Laboratory data

- Cu (mean from room temperature to between 100 and 390 C): linear thermal expansion coefficient (lab-measured) 17.6 10⁻⁶/K
- KTaO3 (Pm-3m, perovskite, cubic, 283 K): linear thermal expansion coefficient (lab-measured) 5.3 10⁻⁶/K
- Al6Si2O13 (ceramic, mullite, bulk density 2.82 g/cm3, 298 to 1273 K): linear thermal expansion coefficient (lab-measured) 5 10⁻⁶/K
- TaB2 (along a, 300 to 1000 K): linear thermal expansion coefficient (lab-measured) 5.85 10⁻⁶/K